Mg2SiO4 (298 K) by measurement -> formation enthalpy -2174 kJ/mol
Fe3O4 (magnetite, 298 K) by measurement -> formation enthalpy -1117.1 kJ/mol
LiF (298 K) by measurement -> formation enthalpy -616 kJ/mol
CrSi (cubic, 298 K) by measurement -> formation enthalpy -53.2 kJ/mol
DyAlO3 (perovskite, 298 K) by measurement -> formation enthalpy -1794.6 kJ/mol
Ba3N2 (298 K) by measurement -> formation enthalpy -364 kJ/mol
CdS (298 K) by measurement -> formation enthalpy -149.4 kJ/mol
ZnS (P63mc, wurtzite, 298 K) by measurement -> formation enthalpy -191.84 kJ/mol
CrSi by measurement -> formation enthalpy -53.6 kJ/mol
Be(OH)2 (298 K) by measurement -> formation enthalpy -902.9 kJ/mol
YH2 by measurement -> formation enthalpy -225 kJ/mol
MnCO3 (R-3c, rhodochrosite, 298 K) by measurement -> formation enthalpy -894.7 kJ/mol
CrO2 by measurement -> formation enthalpy -585 kJ/mol
NH4ClO4 (solid, 288 K) by measurement -> formation enthalpy -289 kJ/mol
ScIr (298 K) by measurement -> formation enthalpy -180 kJ/mol
KAl3Si3O10(OH)2 (muscovite, Al/Si disordered, 298.15 K) by measurement -> formation enthalpy -5974.8 kJ/mol
Dy2O3 (α cubic) by measurement -> formation enthalpy -1866 kJ/mol
FeS (troilite, 298.15 K) by measurement -> formation enthalpy -100 kJ/mol
As2O3 (Fd-3m, arsenolite, 298 K) by measurement -> formation enthalpy -656.8 kJ/mol
NiCO3 (298 K) by measurement -> formation enthalpy -664 kJ/mol
Na2CO3 (298 K) by measurement -> formation enthalpy -1131 kJ/mol
CrO2 (298 K) by measurement -> formation enthalpy -582 kJ/mol
Ca6Fe2(SO4)3(OH)12(H2O)26 (Fe-ettringite, 298 K) by measurement -> formation enthalpy -16600 kJ/mol
NaN3 (298 K) by measurement -> formation enthalpy 21.71 kJ/mol